Values from experiment

formula, source, static permittivity
"SiO2 (amorphous, fused silica glass, at 1 MHz, 298 K)", experimental, 3.78
"H2O (ice, from Curie-Weiss fit to data, along c, 273 K)", experimental, 106.4
"SiC (α, DC, 298 K)", experimental, 9.7
"BaF2 (Fm-3m, fluorite)", experimental, 7.4